composition, source, electron mobility [cm²/(V s)]
GaP (77 K), lab-measured, 2500
"ZnO (film, 1e+16 carriers per cm³, undoped, laser MBE, Hall, 298 K)", lab-measured, 300
"GaSb (F-43m, zinc blende)", lab-measured, 3760
"BN (F-43m, zincblende, 300 K)", lab-measured, 200
"GaAs (semi-insulating, compensated, approximate, Hall)", lab-measured, 2000
"In2O3 (film, 1.5e+20 carriers per cm³, undoped, sprayed film)", lab-measured, 43
"GaAs (F-43m, zincblende, drift, 300 K)", lab-measured, 8500
"AgBr (drift, 298 K)", lab-measured, 70
"SiC (P63mc, film, 1e+20 carriers per cm³, 6H, N-doped, homoepitaxial, Hall)", lab-measured, 20
"ZnO (film, 8.8e+20 carriers per cm³, heavily Si-doped, 8.0%, Hall)", lab-measured, 14.8
"ZnO (film, 7.7e+17 carriers per cm³, n-type, c-axis-oriented epitaxial film on sapphire, in the basal plane, Hall, 80 K)", lab-measured, 4.67
"C (diamond, 298 K)", lab-measured, 2200